Experiments find that K23Al33Si26P13O144(H2O)42 (zeolite P-L) has a density of 2.21 g/cm³.
Experiment gives Si2N2O (sinoite, calculated from X-ray cell) a density of 2.84 g/cm³.
Experiment gives BiCrO3 (perovskite, from unit-cell volume) a density of 8.715 g/cm³.
Experiment gives Ti2TlC (P63/mmc, theoretical density from lattice parameters) a density of 8.63 g/cm³.
Experiment gives Tm (298 K) a density of 9.314 g/cm³.
Experiment gives SrAg5 (hexagonal) a density of 8.16 g/cm³.
Experiment gives Ca2Si3O8(H2O)2 (gyrolite) a density of 2.39 g/cm³.
Experiment gives CsZnHoTe3 (calculated from X-ray cell, 153 K) a density of 5.847 g/cm³.
Experiments find that SnTe (Fm-3m, NaCl type) has a density of 6.48 g/cm³.
Experiment gives KSb (P21/c, LiAs type, X-ray density) a density of 3.571 g/cm³.
Experiments find that NaCl (printed as specific gravity) has a density of 2.16 g/cm³.
Experiment gives CuTlS2 (I-42d, chalcopyrite) a density of 6.07 g/cm³.
Experiments find that La (Im-3m, bcc, 1160 K) has a density of 5.987 g/cm³.
Experiments find that Cr (initial density of shock-wave samples) has a density of 7.12 g/cm³.
Experiment gives FeCO3 a density of 3.9 g/cm³.
Experiments find that Ta2N (hexagonal) has a density of 15.8 g/cm³.